Band-gap energy
- Li2Mg2Ge2S6: 3.18 eV
- BaS: 3.8 eV